Laboratory data

As measured, Au2O3 is found to have a formation enthalpy of -13 kJ/mol.
Cr2O3 (298 K) was studied experimentally, and its formation enthalpy equals -1130 kJ/mol.
La2O3 (298 K) was studied experimentally, and its formation enthalpy equals -1790 kJ/mol.
Sb2S3 (amorphous, 298 K) was studied experimentally, and its formation enthalpy equals -147 kJ/mol.
As measured, Rb2SiF6 (298 K) is found to have a formation enthalpy of -2840 kJ/mol.
As measured, Sb2O3(H2O)3 (amorphous) is found to have a formation enthalpy of -1540 kJ/mol.
As measured, BeSO4(H2O)4 (298 K) is found to have a formation enthalpy of -2420 kJ/mol.
PbBr2(PbO) (298 K) was studied experimentally, and its formation enthalpy equals -512 kJ/mol.